Values from experiment

- LaPd2As2 (I4/mmm, ThCr2Si2 type, collapsed tetragonal, interlayer As-As distance, for As-As): bond length (measured) 2.3 Å
- CaCO3 (Pnma, aragonite, mean of 3 distances, for C-O): bond length (measured) 1.3 Å
- Ge (approximate, for Ge-Ge): bond length (measured) 2.4 Å
- Si2N2O (Cmc21, orthorhombic, middle of three Si-N bonds, for Si-N): bond length (measured) 1.7 Å